CoSO4 (Pnma, powder, β, non-collinear antiferromagnetic state, low temperature, for Co) | lab-measured | ordered moment 3.2 μB
La2CuO4 (for Cu) | lab-measured | ordered moment 0.5 μB
Ce2Fe14BH3.7 (P42/mnm, 16k1 site, for Fe, 30 K) | lab-measured | ordered moment 2.05 μB
Cr (Im-3m, bcc, spin density wave amplitude, low temperature, for Cr) | lab-measured | ordered moment 0.6 μB